SiO2 (quartz) | experimental | thermal conductivity 7.7 W/(m K)
U (273 K) | experimental | thermal conductivity 27 W/(m K)
Mg3Si2O5(OH)4 (serpentine, 298 K) | experimental | thermal conductivity 3 W/(m K)
Al2O3 (ceramic, sintered, 99.5-99.8% pure, 3.82-3.90 g/cm3, 1073 K) | experimental | thermal conductivity 8 W/(m K)
Ga (along b, 298 K) | experimental | thermal conductivity 88 W/(m K)
Ni (293 K) | experimental | thermal conductivity 90 W/(m K)
Be (500 K) | experimental | thermal conductivity 140 W/(m K)
Ni (Fm-3m, fcc, 773 K) | experimental | thermal conductivity 62 W/(m K)
W (200 K) | experimental | thermal conductivity 186 W/(m K)
KH2PO4 (tetragonal, along c, 300 K) | experimental | thermal conductivity 1.2 W/(m K)
P (white, 298 K) | experimental | thermal conductivity 0.24 W/(m K)
SiC (ceramic, alpha, sintered, 473 K) | experimental | thermal conductivity 67 W/(m K)
Si (Au-doped, 298 K) | experimental | thermal conductivity 150 W/(m K)
(ZrO2)0.98(Y2O3)0.02 (ceramic, tetragonal, TZP, 2 mol% Y2O3, minor cubic phase) | experimental | thermal conductivity 2 W/(m K)
Bi0.48Sb1.52Te2.91Se0.09 (polycrystal, p-type, Pb-doped, pressed powder, along pressing direction, 517 K) | experimental | thermal conductivity 1.6 W/(m K)
B4C (ceramic, dense, fine-grained, typical value, 1273 K) | experimental | thermal conductivity 17 W/(m K)
Zn (P63/mmc, hcp, 300 K) | experimental | thermal conductivity 121 W/(m K)
Nd2Zr2O7 (ceramic, pyrochlore, approximate value, 293 K) | experimental | thermal conductivity 1.4 W/(m K)
KCr(SO4)2(H2O)12 (83 K) | experimental | thermal conductivity 1.1 W/(m K)
NbSi2 (ceramic, pressed and sintered, 298 K) | experimental | thermal conductivity 26 W/(m K)
U (273 K) | experimental | thermal conductivity 26 W/(m K)
Ge0.3Si0.7 (1.8e+20 carriers per cm³, p-type, B-doped, 573 K) | experimental | thermal conductivity 4.8 W/(m K)
H2O (ice, temperature not stated for ice) | experimental | thermal conductivity 2 W/(m K)
Nb (superconducting state; typical value, depends on purity and specimen size, 1 K) | experimental | thermal conductivity 6 W/(m K)
Au (973 K) | experimental | thermal conductivity 279 W/(m K)
Cu26V2Sn6S32 (colusite, lowest value obtained among samples, 300 K) | experimental | thermal conductivity 0.4 W/(m K)
GaSb (1.5e+17 carriers per cm³, p-type, 80 K) | experimental | thermal conductivity 180 W/(m K)
GaN (film, free-standing, high crystal quality, highest reported, 298 K) | experimental | thermal conductivity 225 W/(m K)
Ir (298 K) | experimental | thermal conductivity 147 W/(m K)
C (pyrolytic carbon, along c, 293 K) | experimental | thermal conductivity 3 W/(m K)
ThO2 (approximate value, 373 K) | experimental | thermal conductivity 10 W/(m K)
Al (film, 20 nm thick polycrystalline film, size-effect reduced, along in-plane, 300 K) | experimental | thermal conductivity 72 W/(m K)